| compound | melting point [°C], measured |
|---|---|
| GaS (hexagonal (lamellar)) | 962 |
| Ca2Fe2O5 (congruent) | 1435 |
| KAlSi3O8 (incongruent, to leucite and liquid) | 1150 |
| Nb5Si3 (tetragonal) | 2500 |
| (NH4)2S2O7 (monoclinic) | 90 |
| CaF2 (approximate) | 1415 |
| ReCl6 | 22 |
| Ti (recommended value, high-purity titanium) | 1668 |
| VC (approximate) | 2700 |
| CaF2 (Fm-3m, fluorite) | 1423 |
| HCl (solid) | -113 |
| ErBr3 (R-3, FeCl3 type) | 950 |